{"formula": "Ir (298 K)", "source": "measured", "heat capacity [J/(mol K)]": 25.06}
{"formula": "Cu0.706Zn0.294 (70/30 brass)", "source": "measured", "heat capacity [J/(mol K)]": 24.3}
{"formula": "Mg (293 K)", "source": "measured", "heat capacity [J/(mol K)]": 25.52}
{"formula": "Rh2O3 (R-3c, 298 K)", "source": "measured", "heat capacity [J/(mol K)]": 104.1}
{"formula": "Cu0.75Fe2.25O4 (295.99 K)", "source": "measured", "heat capacity [J/(mol K)]": 150.6}
{"formula": "KClO4 (Pnma, orthorhombic, 298 K)", "source": "measured", "heat capacity [J/(mol K)]": 112.4}
{"formula": "VN (powder, 298.16 K)", "source": "measured", "heat capacity [J/(mol K)]": 37.98}
{"formula": "K2SnCl6 (292 to 323 K)", "source": "measured", "heat capacity [J/(mol K)]": 228}
{"formula": "Be (hexagonal close-packed, 300 K)", "source": "measured", "heat capacity [J/(mol K)]": 16.6}
{"formula": "Ba (Im-3m, bcc (A2), 298 K)", "source": "measured", "heat capacity [J/(mol K)]": 26.36}
{"formula": "UOTe (298.15 K)", "source": "measured", "heat capacity [J/(mol K)]": 80.6}
{"formula": "B (298 K)", "source": "measured", "heat capacity [J/(mol K)]": 10.5}
{"formula": "SiO2 (amorphous, fused silica, 300 K)", "source": "measured", "heat capacity [J/(mol K)]": 47.4}
{"formula": "Dy (293 K)", "source": "measured", "heat capacity [J/(mol K)]": 27.8}
{"formula": "P (red, 298 K)", "source": "measured", "heat capacity [J/(mol K)]": 21}
{"formula": "Ca (298 K)", "source": "measured", "heat capacity [J/(mol K)]": 26.8}
{"formula": "Fe (mean over 0 to 100 C, 273 to 373 K)", "source": "measured", "heat capacity [J/(mol K)]": 25.7}
{"formula": "Pr (298 K)", "source": "measured", "heat capacity [J/(mol K)]": 28.4}
{"formula": "NaF", "source": "measured", "heat capacity [J/(mol K)]": 47.19}
{"formula": "Au (mean specific heat)", "source": "measured", "heat capacity [J/(mol K)]": 25.6}
{"formula": "SnSe (298.15 K)", "source": "measured", "heat capacity [J/(mol K)]": 50.6}
{"formula": "NH4H2PO4", "source": "measured", "heat capacity [J/(mol K)]": 145}
{"formula": "LiAlO2 (295.98 K)", "source": "measured", "heat capacity [J/(mol K)]": 67.44}
{"formula": "V (bcc)", "source": "measured", "heat capacity [J/(mol K)]": 24.89}
{"formula": "Mg (hexagonal, 293 K)", "source": "measured", "heat capacity [J/(mol K)]": 24.79}
{"formula": "Sn (bct, 293 K)", "source": "measured", "heat capacity [J/(mol K)]": 27.3}
{"formula": "AgCl (Fm-3m, rock salt, 295 K)", "source": "measured", "heat capacity [J/(mol K)]": 50.64}
{"formula": "Co (α, 298 K)", "source": "measured", "heat capacity [J/(mol K)]": 24.6}
{"formula": "Zn (298 K)", "source": "measured", "heat capacity [J/(mol K)]": 25.47}
{"formula": "CaZrO3 (perovskite, 298.15 K)", "source": "measured", "heat capacity [J/(mol K)]": 96.57}
{"formula": "I2 (298 K)", "source": "measured", "heat capacity [J/(mol K)]": 55}
{"formula": "Na2S2O3(H2O)5", "source": "measured", "heat capacity [J/(mol K)]": 367}